| compound | density [g/cm³], experimental |
|---|---|
| NH4NO3 (solid, 298 K) | 1.725 |
| Ag2Te (P21/c, hessite, calculated from X-ray cell) | 8.402 |
| (Y2O3)0.995(ThO2)0.005 (cubic, theoretical density) | 5.04 |
| Mg2SiO4 (Pnma, forsterite, lightly Cr4+-doped) | 3.22 |
| Eu2O3 (Ia-3, cubic D5_3) | 7.42 |
| Te (tellurium) | 6.25 |
| K2Mn2(SO4)3 (manganolangbeinite) | 3.06 |
| Ti0.7163Cr0.2837 (Im-3m, β (bcc), brine quenched) | 5.027 |
| Hg (solid, 78.15 K) | 14.49 |
| Ce6Si4S17 (triclinic) | 3.934 |
| TlCl (288 to 298 K) | 7 |
| Mg2(UO2)(CO3)3(H2O)18 (P21/c, bayleyite, measured specific gravity) | 2.05 |
| Bi3Te2S (P-3m1, sulphotsumoite, from X-ray cell) | 8.03 |
| Cu2GeSe3 (ZnS type, directly measured, not X-ray) | 5.65 |
| Kr (fcc, solid) | 2.826 |
| Ca2FeAlO5 (brownmillerite, given as specific gravity) | 3.76 |
| Ir (cubic, specific gravity of mineral) | 22.7 |
| FeTiO3 (R3c, wangdaodeite (LiNbO3 type)) | 4.9 |
| PbO2 (P42/mnm, plattnerite, rutile type) | 9.56 |
| BaFeF5 (tetragonal, calculated from X-ray cell) | 4.52 |
| Ca4Mn3(BO3)3(CO3)O3 (P63, gaudefroyite) | 3.44 |
| CdS (P63mc, greenockite (wurtzite), synthetic) | 4.82 |
| N3P3Cl4Br2 (Pnma, X-ray density from lattice constants) | 2.46 |
| MnCO3 (rhodochrosite) | 3.6 |
| Rb (5 K) | 1.629 |
| Bi12SiO20 (I23, cubic) | 9.21 |
| Ca13Si10O28(OH)2F8(H2O)6 (R-3, zeophyllite) | 2.79 |
| RuAsSe (P21/c, arsenopyrite type, 298 K) | 8.11 |
| Ti (given as specific gravity) | 4.5 |
| UB4 (tetragonal, ThB4 type) | 9.38 |
| CaAl2Si2O8 (P-1, anorthite, calculated from X-ray cell) | 2.76 |
| PbF2 (given as specific gravity) | 8.37 |